Experiment gives RhIn (Pm-3m, CsCl type (B2)) a unit cell of a = 3.2 Å. Experiments find that Ni12P5 (I4/m, LT, Ni12P5 type, annealed at 1050 C, with Ni2P) has a unit cell of c = 5.071 Å. Experiment gives HoB17CN (trigonal) a unit cell of a = 5.586 Å, c = 10.827 Å. Experiments find that (NH4)16Zn16(B8P24O96) (cubic) has a unit cell of a = 13.173 Å. Experiments find that AuLiSb (F-43m, ordered ternary Zintl phase, fcc) has a unit cell of a = 6.328 Å. Experiments find that Cd4SiS6 (monoclinic) has a unit cell of b = 7.02 Å. Experiments find that Li7AmO6 (powder, Li7BiO6 type, hexagonal) has a unit cell of a = 5.54 Å, c = 15.65 Å. Experiments find that CsHoP2O7 has a unit cell of a = 7.886 Å, b = 10.886 Å, c = 8.751 Å.